formula & method & superconducting temperature [K] \\
\hline
Bi2Sr2CuO6 (I4/mmm, Bi2201) & experiment & 10 \\
Nb (amorphous, approximate value) & experiment & 6 \\
GeLaPt (tI12 (LaPtSi type)) & experiment & 3.53 \\
CsNa2C60 (fcc, diamagnetic onset) & experiment & 12 \\
La2CuO4.03 & experiment & 39 \\
CMo0.85Ta0.15 (Fm-3m, B1) & experiment & 8.9 \\
UCoGe (approximate, coexisting with ferromagnetism) & experiment & 0.8 \\
RuSr2EuCu2O8 (ceramic, Ru1212, onset, long sintering at 1020 C) & experiment & 25 \\
NbC & experiment & 11 \\
Sr6Cu5O11 (film, onset, metastable, epitaxial on SrTiO3) & experiment & 45 \\
C0.7N0.3Sr2CuO5.55 (powder, M-1201 type, tetragonal, onset, nominal starting composition, high-pressure synthesis) & experiment & 31 \\
MoN (Fm-3m, B1 type, highest reported, nonequilibrium preparation) & experiment & 12.8 \\
Pb3Au & experiment & 4.4 \\
Pb (film, fcc) & experiment & 7.3 \\
Tl0.6Pb0.2Bi0.2Sr1.8Ba0.2Ca2Cu3O9 (polycrystal, Tl-1223, approximate value, powder-in-tube tape, oxygen content 9+delta) & experiment & 110 \\
SrFe1.5Ir0.5As2 & experiment & 22.3 \\